Reported measurements

As measured, Cs2B18O28 (P4122, powder, γ, high-temperature polymorph, above 316 K) is found to have a unit cell of a = 8.776 Å, c = 15.949 Å. SrRuO3 was studied experimentally, and its unit cell equals a = 5.57 Å. MnDy2S4 (MnY2S4 type) was studied experimentally, and its unit cell equals a = 12.61 Å, b = 12.72 Å, c = 3.77 Å. As measured, AlPO4 (berlinite) is found to have a unit cell of a = 4.92 Å, c = 10.91 Å. SrFe12O19 was studied experimentally, and its unit cell equals a = 5.876 Å. Pr0.67Sr0.33Mn0.8Fe0.2O3 (ceramic, orthorhombic perovskite, 298 K) was studied experimentally, and its unit cell equals a = 5.459 Å, b = 7.717 Å, c = 5.483 Å. CoGe (Ni3Sn4 type) was studied experimentally, and its unit cell equals a = 11.648 Å, b = 3.807 Å, c = 4.945 Å. Al2SiO5 (powder, kyanite, 298 K) was studied experimentally, and its unit cell equals a = 7.113 Å, b = 7.838 Å, c = 5.564 Å. As measured, LaS2 (cubic) is found to have a unit cell of a = 8.2 Å. Ca10(VO4)6F2 (apatite) was studied experimentally, and its unit cell equals c = 7.01 Å. Ca5Si6O16(OH)2(H2O)5 (clinotobermorite) was studied experimentally, and its unit cell equals a = 11.331 Å, b = 7.353 Å, c = 22.67 Å. As measured, NaVSe2 (monoclinic, distorted type II, below 50 K transition) is found to have a unit cell of a = 6.489 Å, b = 3.695 Å, c = 8.096 Å. As measured, RbCl is found to have a unit cell of a = 6.54 Å. AlN (P63mc, film, wurtzite, as-grown epitaxial film on sapphire, 298 K) was studied experimentally, and its unit cell equals a = 3.12 Å, c = 4.975 Å. As measured, PbCl2 (cotunnite) is found to have a unit cell of c = 4.51 Å. Na4(AlSiO4)3(MnO4) (sodalite type) was studied experimentally, and its unit cell equals a = 9.099 Å. Na2HPO4(H2O)12 (I2/c setting) was studied experimentally, and its unit cell equals a = 14.178 Å, b = 9.021 Å, c = 12.771 Å. As measured, Mn1.77Sn (P63/mmc, B8_2 (Ni2In type)) is found to have a unit cell of a = 4.4 Å, c = 5.52 Å. As measured, Li2CrF6 (Na2SnF6 type) is found to have a unit cell of a = 4.587 Å, b = 4.584 Å, c = 9.993 Å. As measured, Al0.99915Ti0.00085 (Fm-3m, fcc) is found to have a unit cell of a = 4.049 Å. As measured, MnF2 (Fm-3m, MnF2 V, fluorite, at 1 bar, 1123 K) is found to have a unit cell of a = 5.345 Å. As measured, Gd12Fe32O2 (Im-3m, powder, β-compound, bcc) is found to have a unit cell of a = 8.919 Å. Rh(PO3)3 (C form) was studied experimentally, and its unit cell equals a = 10.478 Å, b = 19.046 Å, c = 9.308 Å. As measured, TlSmTe2 (monoclinic) is found to have a unit cell of a = 8.02 Å, b = 17.68 Å, c = 4.34 Å.